Experimental results

formula, source, melting point [°C]
TcF6, experimental, 36
Rb, experimental, 38.89
Cr, experimental, 1890
B(OH)3, experimental, 171
ICN, experimental, 146.5
InSb3S6 (incongruent), experimental, 530
AgCuCl3, experimental, 405
LuBr3 (trigonal), experimental, 960
FeBe5 (incongruent), experimental, 1375
"Pu2Th (orthorhombic, incongruent (peritectic))", experimental, 610
"MgCr2O4 (Fd-3m, spinel, approximate)", experimental, 2390
ZrC (cubic), experimental, 3540
HClO4(H2O)2 (solid), experimental, -17.5
XeF4 (monoclinic), experimental, 114
Tl2SnSe3 (congruent), experimental, 459
Mg2B2O5 (whisker), experimental, 1360
InSb, experimental, 536
CsHgCl3, experimental, 404
Sn9S2Br14 (incongruent), experimental, 250
UO2 (in vacuum), experimental, 2860
MgBr2(H2O)6, experimental, 172.4
CsI (cubic), experimental, 621
Cr23C6, experimental, 1550
AlSb, experimental, 1080
TaN, experimental, 3090
Cs2UCl6 (α), experimental, 665
LiIn (congruent), experimental, 632
"MgSiO3 (Pbca, enstatite)", experimental, 1525
HfC (face-centred cubic), experimental, 3890
InP (zinc blende), experimental, 1070
"InBi (P4/nmm, LiOH type)", experimental, 110
Na2GeO3(H2O)7, experimental, 83